| formula | diffusion prefactor D0 [cm²/s], experimental |
|---|---|
| Ti0.82Cr0.18 (beta, for Cr, 1198 to 1473 K) | 0.09 |
| Fe3Al (A2/B2, approximate composition, for Co) | 540 |
| Fe0.799Cr0.201 (for Cr, 1073 to 1673 K) | 0.18 |
| Na (bcc, second term of two-exponential fit, for Na) | 0.72 |